Experimental results

composition	electron mobility (experimental) [cm²/(V s)]
Ga2O3 (C2/m, β, approximate maximum; n-type, 6e16 cm-3 free electrons at room temperature; Czochralski-grown, Hall, 100 K)	550
TiO2 (P42/mnm, rutile, along c)	0.57
SnO2 (P42/mnm, rutile, Hall, 300 K)	240
SiC (P63mc, 1.7e+17 carriers per cm³, 6H, N-doped, modified Lely grown, Hall)	300
In0.53Ga0.47As (film, undoped LPE layer on InP, Hall, 300 K)	10200
GaAs (1.3e+17 carriers per cm³, n-type, Bridgman-grown, mainly silicon contaminated, 78 K)	4250
Ge (semiconductor-grade, 300 K)	3900
InP (film, 1.2e+18 carriers per cm³, Se-doped n-type LPE layer, Hall, 77 K)	1676
GaP0.45As0.55 (3e+17 carriers per cm³, epitaxial, n-type, Se or Te doped, 300 K)	100
SiC (P63mc, film, 6H, low-doped n-type epilayer, in the basal plane, 298 K)	450
SiC (4H, in the basal plane, 298 K)	1020
Ga2O3 (amorphous, film, 5.4e+17 carriers per cm³, undoped, n-type, sample 1, Hall)	0.145